Reported measurements

As measured, Si (lowest value of the anisotropic mass) is found to have an electron mass of 0.19 m_e.
As measured, Ti0.97Nb0.03O2 (I41/amd, film, anatase, Drude fit, degenerately Nb-doped, epitaxial (012) film, along a) is found to have an electron mass of 0.6 m_e.
As measured, CdTe (at Γ) is found to have an electron mass of 0.096 m_e.
AlAs (F-43m, zincblende, 300 K) was studied experimentally, and its electron mass equals 0.35 m_e.
As measured, Ge (P-doped, transverse, 4.2 K) is found to have an electron mass of 0.077 m_e.
InP (density-of-states) was studied experimentally, and its electron mass equals 0.073 m_e.
Bi0.9Sb0.1 (1e+14 carriers per cm³, cyclotron mass at Fermi level, L-point ellipsoid axis, along C3) was studied experimentally, and its electron mass equals 0.011 m_e.
InAs (band-edge, 110 K) was studied experimentally, and its electron mass equals 0.024 m_e.
As measured, HgTe (film, 3.2e+15 carriers per cm³, bulk (3D) electrons, (001) MBE film 2.4 um thick) is found to have an electron mass of 0.025 m_e.
As measured, InAs (band edge) is found to have an electron mass of 0.022 m_e.
As measured, Si (Fd-3m, diamond, X valley, transverse, 300 K) is found to have an electron mass of 0.1905 m_e.
CdTe (cubic) was studied experimentally, and its electron mass equals 0.093 m_e.
As measured, In2Te3 (F-43m, α, cubic) is found to have an electron mass of 0.7 m_e.
ZnSe (polaron mass) was studied experimentally, and its electron mass equals 0.145 m_e.
CdS (wurtzite, zincblende, 300 K) was studied experimentally, and its electron mass equals 0.21 m_e.
As measured, InN (film, sputter-grown, degenerately doped, at Fermi level deep in conduction band, not band minimum) is found to have an electron mass of 0.11 m_e.